Measured properties

composition & method & isomer shift [mm/s] \\
\hline
SnBr4 (relative to beta-Sn, for Sn) & experiment & -1.7 \\
KAuI4 (relative to 197Pt/Pt source, liquid helium temperature, for Au) & experiment & 0.3 \\
Fe2O3 (against stainless steel source at room temperature, for Fe, 298 K) & experiment & 0.5 \\
Na2MgFeF7 (powder, relative to alpha-Fe at room temperature, for Fe, 4 K) & experiment & 0.55 \\
Fe0.91C0.09 (martensite, vs alpha-Fe; Fe in carbon-rich ordered clusters, for Fe, 77 K) & experiment & 0.21 \\
AlFeF5(H2O)2 (relative to metallic Fe, for Fe, 195 K) & experiment & 1.4 \\
ICl (127I, relative to ZnTe, for I) & experiment & -0.62 \\
Fe3O4 (powder, magnetite, A site; relative to α-Fe, for Fe, 150 K) & experiment & 0.41 \\
Fe8O8(OH)6SO4 (powder, schwertmannite, against metallic Fe, first doublet distribution, for Fe, 295 K) & experiment & 0.33 \\
Cs4Sb2Cl12 (Sb(V) site, relative to BaSnO3, for Sb, 120 K) & experiment & -2.4 \\
Fe3Si (Fm-3m, DO3, relative to alpha-Fe; Fe site with 31.0 T field, for Fe) & experiment & 0.1 \\
MnFe2O4 (Fd-3m, spinel, B site, bulk, relative to natural iron, for Fe) & experiment & 0.44 \\
TeO3 (α, against 125I/Cu, at liquid nitrogen temperature, for Te) & experiment & -1.1 \\
SrFe12O19 (powder, M-type hexagonal ferrite, 4f2 site, relative to 57Fe in Rh, for Fe, 298 K) & experiment & 0.23 \\
Nd13.5Fe44.5B42 (relative to α-Fe, for Fe, 4.2 K) & experiment & 0.14 \\
FeS2 (pyrite, centre shift vs Fe, octahedral Fe2+, for Fe, 298 K) & experiment & 0.31 \\